compound	Young's modulus (experimental) [GPa]
Au	80.4
SiO2 (amorphous, pristine silica glass)	72